Measured properties

formula & method & shear modulus [GPa] \\
\hline
Mg1.7Fe0.22SiH0.16O4 (Fd-3m, hydrous ringwoodite, aggregate average) & experiment & 103 \\
NaCl (polycrystal, compacted fine pure powder, 298 K) & experiment & 14.69 \\
CaO (900 K) & experiment & 71.9 \\
Si3N4 (ceramic, β, isotropic polycrystal) & experiment & 126 \\